[measured] C (graphene, graphene on sputtered Cu film, with Cu): work of adhesion = 1.5 J/m²
[measured] Al2O3 (solid metal, gamma-Fe, with Fe, 1273 K): work of adhesion = 0.8 J/m²
[measured] C (Fd-3m, diamond, liquid metal, with In, 673 K): work of adhesion = 0.045 J/m²
[measured] C (graphite, liquid metal, with Pb, 1073 K): work of adhesion = 0.1 J/m²
[measured] SiC (ceramic, liquid metal, hot-pressed SiC, with Co, 1803 K): work of adhesion = 1.696 J/m²
[measured] TiB2 (liquid metal, with Co): work of adhesion = 2.59 J/m²
[measured] C (Fd-3m, diamond, liquid metal, with Sn, 1423 K): work of adhesion = 0.185 J/m²
[measured] MgO (liquid metal, no Ti added, with Cu, 1423 K): work of adhesion = 0.422 J/m²
[measured] MgO ((111) face, liquid metal, from contact angle, with Bi, 873 K): work of adhesion = 0.052 J/m²
[measured] BN (hexagonal, liquid metal, with B, 2473 K): work of adhesion = 0.35 J/m²
[measured] Al2O3 (liquid metal, no Ti added, with Au, 1423 K): work of adhesion = 0.308 J/m²
[measured] BeO (liquid metal, with Ni): work of adhesion = 0.187 J/m²
[measured] MgO ((110) face, liquid metal, from contact angle, with Bi, 873 K): work of adhesion = 0.032 J/m²
[measured] TiC (ceramic, liquid metal, reactive wetting, after 120 min in argon, with Al0.983Cu0.017, 1173 K): work of adhesion = 1.407 J/m²
[measured] Mo2B5 (liquid metal, argon, with Co): work of adhesion = 3.46 J/m²
[measured] Al2O3 (polycrystal, sintered at 700 C in H2, with Ag): work of adhesion = 0.435 J/m²
[measured] SiC (liquid metal, with Sn, 1323 K): work of adhesion = 0.145 J/m²
[measured] Al2O3 (sapphire, liquid metal, ultrapure Ni (<15 ppm impurities), corrected to 1500 C, with Ni, 1773 K): work of adhesion = 1.08 J/m²